Experimental results

In the laboratory, Pb4(SO4)(CO3)2(OH)2 (Pbca, at 589 nm, macphersonite, greatest principal value) shows a refractive index of 2.01.

In the laboratory, MgAsO3(OH)(H2O)7 (C2/c, at 589 nm, rösslerite, monoclinic, least principal value) shows a refractive index of 1.488.

According to lab measurements, Na2SrBa2Al4F20 (at 589 nm, bøgvadite, greatest principal value) has a refractive index of 1.439.

In the laboratory, K2CO3(H2O)2 (at 589 nm, monoclinic, least principal value) shows a refractive index of 1.38.

According to lab measurements, Ca3Al2(SiO4)3 (Ia-3d, garnet (hessonite), natural gem) has a refractive index of 1.74.

In the laboratory, Ca3Fe2Si3O12 (Ia-3d, at 589 nm, andradite garnet) shows a refractive index of 1.888.

According to lab measurements, CsSm(SO4)2(H2O)4 (P21/c, at 665 nm, least principal value) has a refractive index of 1.532.

In the laboratory, KCl (Fm-3m, n infinity, electronic long-wavelength limit) shows a refractive index of 1.475.